Values from experiment

When Mo2C (hexagonal) is measured, the unit cell is a = 3.01 Å, c = 4.74 Å.

Researchers measured DyNa3(P3O9)2(H2O)9 (R-3c) and found that its unit cell is a = 30.99 Å, c = 12.951 Å.

Researchers measured CrCl3 (AlCl3 type, 298 K) and found that its unit cell is a = 5.959 Å, b = 10.321 Å, c = 6.114 Å.

When BaBe(PO4)F (I41/amd, babefphite) is measured, the unit cell is a = 4.89 Å, c = 16.74 Å.

When YVAl8 (hexagonal) is measured, the unit cell is a = 10.98 Å, c = 17.81 Å.

Researchers measured Y (P63/mmc, powder, α, minor phase in V-Ti-Cr-Fe alloy) and found that its unit cell is a = 3.648 Å.

When AgHgSI (high-temperature orthorhombic) is measured, the unit cell is c = 7.075 Å.

Researchers measured Nb2O5 (B, ζ-monoclinic) and found that its unit cell is a = 12.73 Å.

When FeO(OH) (goethite (α), Pbnm setting, 298 K) is measured, the unit cell is a = 4.596 Å, b = 9.957 Å, c = 3.021 Å.

Researchers measured FeSb2O4 (P42/mbc, schafarzikite) and found that its unit cell is a = 8.59 Å, c = 5.913 Å.

Researchers measured Fe (Im-3m, film, bcc, epitaxial on GaAs (110), about 100 layers) and found that its unit cell is a = 2.82 Å.

When Ni3P (I-4, Fe3P type) is measured, the unit cell is a = 8.94 Å, c = 4.4 Å.

When LaAuO3 (orthorhombic) is measured, the unit cell is a = 4.033 Å, b = 13.073 Å, c = 5.695 Å.

When TiPd3 (P63/mmc, DO24) is measured, the unit cell is a = 5.49 Å, c = 8.98 Å.

Researchers measured (NH4)4NaP3O10(H2O)4 and found that its unit cell is a = 11.813 Å, b = 7.292 Å, c = 20.2 Å.

When GdCoGa5 (P4/mmm, HoCoGa5 type) is measured, the unit cell is a = 4.22 Å, c = 6.816 Å.

Researchers measured SmOs4B4 (P42/n, NdCo4B4 type) and found that its unit cell is a = 7.526 Å, c = 4.009 Å.

When Ba4ErRu3O12 (R-3m, 12R) is measured, the unit cell is a = 5.856 Å, c = 29.014 Å.

When SrTiO3 (Pm-3m, powder, cubic perovskite) is measured, the unit cell is a = 3.903 Å.

When IrSn1.5Te1.5 (cubic) is measured, the unit cell is a = 9.35 Å.

Researchers measured BaFCl (P4/nmm, PbFCl type) and found that its unit cell is c = 7.225 Å.

When YNbO4 (I41/a, fergusonite-(Y), scheelite type) is measured, the unit cell is a = 5.16 Å, c = 10.89 Å.

Researchers measured VO1.17 (I41/a, tetragonal ordered) and found that its unit cell is a = 26.08 Å, c = 8.3 Å.

Researchers measured NdFe11Ti (I4/mmm, polycrystal, ThMn12 type, melt-spun at 30 m/s) and found that its unit cell is a = 8.555 Å, c = 4.806 Å.

When SrFCl (P4/nmm, PbFCl type) is measured, the unit cell is a = 4.129 Å.

Researchers measured ErNi4B (P6/mmm, 298 K) and found that its unit cell is c = 6.936 Å.

When FeSbO4 (powder) is measured, the unit cell is a = 4.636 Å, c = 3.074 Å.

When HfV2 (Fd-3m, MgCu2 type) is measured, the unit cell is a = 7.397 Å.

When GaAs0.35Sb0.65 (homogeneously melted and annealed) is measured, the unit cell is a = 5.94 Å.

When Al2O3 (κ, hexagonal cell) is measured, the unit cell is a = 9.7 Å.

Researchers measured CoS2 (Pa-3, pyrite) and found that its unit cell is a = 5.524 Å.

When Mg2Sn (Fm-3m, antifluorite) is measured, the unit cell is a = 6.76 Å.